When Pt (monovacancy) is measured, the vacancy migration energy is 1.4 eV.

When LiCl (cation vacancy, for Li) is measured, the vacancy migration energy is 0.41 eV.

Researchers measured Cu (monovacancy, proton-irradiated, from first-order kinetics fit) and found that its vacancy migration energy is 0.75 eV.